Reported measurements

compound & method & saturation moment per atom [μB] \\
\hline
GdFe10Mo2 (I4/mmm, ThMn12 type, 4.2 K) & experiment & 0.753 \\
MnFeCrO4 (spinel) & experiment & 0.0357 \\
NiFe2O4 (spinel, 0 K) & experiment & 0.329 \\
CoFe2O4 (Fd-3m, spinel) & experiment & 0.557 \\
Mg1.5FeSn0.5O4 (Fd-3m, spinel, slowly cooled) & experiment & 0.0757 \\
Ni0.95Mn0.05 (at elevated temperature, not extrapolated to 0 K, 298 K) & experiment & 0.64 \\
Co2VAl (Fm-3m, L2_1) & experiment & 0.46 \\
Mg1.0933Fe1.86V0.0467O4 (Fd-3m, ceramic, spinel, quenched from 900 C, 0 K) & experiment & 0.277 \\
MnAu2 (tetragonal, field-induced ferromagnetic state, fields up to 300 kOe) & experiment & 1.13 \\
Ba2Mn2Fe12O22 (Y-type, 0 K) & experiment & 0.279 \\
Co2FeAl (Pm-3m, film, B2, epitaxial (001) on MgO, grown at 800 K) & experiment & 1.25 \\
Fe4N (Pm-3m, powder, γ' perovskite-type, 80 K) & experiment & 1.74 \\
MgFeAlO4 & experiment & 0.043 \\
Ni0.892Zn0.108 (extrapolated to 0 K) & experiment & 0.37 \\
Ho2Fe17C2.5 (R-3m, Th2Zn17 type) & experiment & 0.795 \\
MnP (B31 type, orthorhombic, ferromagnetic state, above 50 K helical transition, along b) & experiment & 0.65 \\
Gd1.141Fe4B4 (magnetisation in 1.8 T, 4.2 K) & experiment & 0.659 \\
Sm3Fe5O12 (Ia-3d, garnet) & experiment & 0.271 \\
Tm3Fe5O12 (Ia-3d, garnet) & experiment & 0.05 \\
CoMnO3 (ilmenite, approximate, per formula unit) & experiment & 0.14 \\
GdNi2 (4.2 K) & experiment & 2.38 \\
YCo5 (P6/mmm, CaCu5 type, along c, 0 K) & experiment & 1.38 \\
Fe0.20Ni0.80 (cubic, low temperature) & experiment & 1.02 \\
Y3Fe4.9Ni0.1O11.9F0.1 (Ia-3d, garnet, 0 K) & experiment & 0.26 \\